Measured properties

## K2ThF6 (Fm-3m, α, cubic)
Measured results
unit cell: a = 5.994 Å

## TiTe (P63/mmc, NiAs type, 298 K)
Measured results
unit cell: a = 3.834 Å, c = 6.39 Å